Experimental results

As measured, Fe0.519Pt0.481 (P4/mmm, film, L1_0, epitaxial (001) film on MgO, order parameter 0.89) is found to have a unit cell of a = 3.857 Å, c = 3.706 Å.

CuPb1.5SiSe4 (cubic) was studied experimentally, and its unit cell equals a = 14.338 Å.

As measured, Na2B5O8(OH)(H2O)2 is found to have a unit cell of a = 11.967 Å, b = 6.532 Å, c = 11.126 Å.

As measured, ReP2O7 (Pa-3, cubic) is found to have a unit cell of a = 7.94 Å.

As measured, Dy3Fe27.9V1.1H3.9 (powder) is found to have a unit cell of a = 10.628 Å, b = 8.544 Å, c = 9.691 Å.

Na2SO4 (P-3m1) was studied experimentally, and its unit cell equals a = 5.39 Å, c = 7.27 Å.

As measured, Dy2Ni3B6 (298 K) is found to have a unit cell of a = 7.732 Å, b = 8.632 Å, c = 3.476 Å.

RuPS (arsenopyrite type, 298 K) was studied experimentally, and its unit cell equals b = 5.77 Å.

Ne (fcc, isotope Ne-20, extrapolated from 2.5 K to 0 K, 0 K) was studied experimentally, and its unit cell equals a = 4.464 Å.

CuV2S4 (Fd-3m, spinel) was studied experimentally, and its unit cell equals a = 9.804 Å.

As measured, Na1.55K0.35Mg1.64Ca0.07Sr0.04Ba0.07Fe0.04Al5.81Si30.22O72(H2O)21.01 (ferrierite, natural sample, analysed composition) is found to have a unit cell of a = 19.164 Å, b = 14.151 Å, c = 7.496 Å.

CeCu2Si2 (I4/mmm, ThCr2Si2 type, 298 K) was studied experimentally, and its unit cell equals a = 4.094 Å, c = 9.93 Å.

Sr (α fcc) was studied experimentally, and its unit cell equals a = 6.087 Å.

SnF2 (monoclinic) was studied experimentally, and its unit cell equals a = 13.353 Å, b = 4.908 Å, c = 13.783 Å.

Cu2MnGeSe4 (orthorhombic) was studied experimentally, and its unit cell equals b = 6.854 Å.

YSbPd (F-43m, MgAgAs type (half-Heusler)) was studied experimentally, and its unit cell equals a = 6.497 Å.

HfO2 (monoclinic) was studied experimentally, and its unit cell equals a = 5.116 Å, b = 5.172 Å, c = 5.295 Å.

As measured, Th (Im-3m, bcc, high-temperature phase, stable 1360-1750 C) is found to have a unit cell of a = 4.11 Å.

H3NBH3 (orthorhombic (low-temperature), 200 K) was studied experimentally, and its unit cell equals b = 4.945 Å.

As measured, Mg3Si4O10(OH)2 (talc) is found to have a unit cell of a = 5.29 Å, b = 9.173 Å, c = 9.46 Å.

As measured, Sm6NiGe2S14 (hexagonal) is found to have a unit cell of a = 9.96 Å.

OsCl4 (powder, cubic, identity as true polymorph unconfirmed) was studied experimentally, and its unit cell equals a = 9.95 Å.

Ag2HgSI2 (cubic) was studied experimentally, and its unit cell equals a = 4.95 Å.

As measured, Rb2VOCl5 (Fm-3m, K2PtCl6 type) is found to have a unit cell of a = 9.85 Å.